As measured, Fe3Si4O10(OH)2 (minnesotaite, specific gravity) is found to have a density of 3.01 g/cm³.

As measured, CoO (slightly cobalt-deficient Co1-xO) is found to have a density of 6.47 g/cm³.

As measured, Na2Ca(SO4)2 (glauberite, given as specific gravity) is found to have a density of 2.8 g/cm³.

As measured, B (amorphous, 298 to 300 K) is found to have a density of 2.3 g/cm³.

As measured, Ba3(AsO4)2 (R-3m, trigonal) is found to have a density of 5.612 g/cm³.

As measured, Ho(IO3)3 (calculated X-ray density) is found to have a density of 5.92 g/cm³.

GaSb (F-43m, zincblende, 900 K) was studied experimentally, and its density equals 5.6 g/cm³.

As measured, CaMg4(AsO3)2F4 (nanlingite, measured specific gravity) is found to have a density of 3.927 g/cm³.

RhSbTe (pyrite-type derivative, 298 K) was studied experimentally, and its density equals 8.96 g/cm³.

Na3Sc2(PO4)3 (monoclinic) was studied experimentally, and its density equals 2.81 g/cm³.

As measured, SrAl3(PO4)(SO4)(OH)6 (svanbergite) is found to have a density of 3.14 g/cm³.

Sb2S3 (Pnma, orthorhombic) was studied experimentally, and its density equals 4.64 g/cm³.

As measured, Ba3ZnNb2O9 (ceramic, cubic perovskite) is found to have a density of 6.515 g/cm³.

As measured, Mn3O4 (I41/amd, tetragonal) is found to have a density of 4.8 g/cm³.

As measured, LiBaF3 (293 K) is found to have a density of 5.237 g/cm³.

As measured, LiSrH3 (Pm-3m, powder, perovskite) is found to have a density of 2.877 g/cm³.

As measured, MnEr4S7 (C2/m, monoclinic, Y5S7 type, directly measured density) is found to have a density of 6.03 g/cm³.

As measured, PbMoO4 (wulfenite, specific gravity of natural mineral) is found to have a density of 6.85 g/cm³.

As measured, Na3Pb2(SO4)3Cl (hexagonal, calculated from X-ray cell) is found to have a density of 4.519 g/cm³.

As measured, NaAlSi2O6(H2O) (analcime) is found to have a density of 2.271 g/cm³.

As measured, GaSbO4 (tetragonal) is found to have a density of 6.57 g/cm³.

Zn(BF4)2(H2O)6 (printed as specific gravity) was studied experimentally, and its density equals 2.12 g/cm³.

As measured, Nb3Sn (Pm-3n, Cr3Si type, from X-ray cell) is found to have a density of 8.92 g/cm³.

As measured, (Fe0.01Mg0.02Ca0.97)3Al2Si3O12 (Ia-3d, garnet) is found to have a density of 3.6 g/cm³.